CuSnCrS4 possesses a band gap of around 0.9 eV. For Tl3TaS4, E_g = 2.6 eV.